Laboratory data

- Bi2O3 (for Bi, 873 to 973 K): activation energy of diffusion (experimental) 86.7 kJ/mol
- Cr (for C, 423 to 1873 K): activation energy of diffusion (experimental) 110.9 kJ/mol
- Fe (bcc, for N): activation energy of diffusion (experimental) 76.6 kJ/mol
- Zr (α, for Zr, 937 to 1099 K): activation energy of diffusion (experimental) 306 kJ/mol
- Sb (rhombohedral, self-diffusion, for Sb, along c): activation energy of diffusion (experimental) 201 kJ/mol
- CaCO3 (R-3c, calcite, in CO2/H2O, for C, in the basal plane, 773 to 1073 K): activation energy of diffusion (experimental) 364 kJ/mol
- Ti (Im-3m, β, for Ti, 1228 to 1784 K): activation energy of diffusion (experimental) 131 kJ/mol
- Ti (for Mn, 1173 to 1873 K): activation energy of diffusion (experimental) 141.1 kJ/mol
- Ni (self-diffusion, for Ni): activation energy of diffusion (experimental) 288 kJ/mol
- NaCl (Fm-3m, sodium chloride, representative literature value, for Cl): activation energy of diffusion (experimental) 245 kJ/mol
- SiO2 (amorphous, for He): activation energy of diffusion (experimental) 25.3 kJ/mol
- Ta (interstitial solute, for N): activation energy of diffusion (experimental) 158 kJ/mol